Laboratory data

According to lab measurements, B has a Vickers hardness of 2950 kgf/mm².

According to lab measurements, Er (polycrystal, as cast, 298 K) has a Vickers hardness of 60 kgf/mm².